Measured properties

Pb2(UO2)(CO3)3 (at 589 nm, widenmannite, least principal value) | measured | refractive index 1.803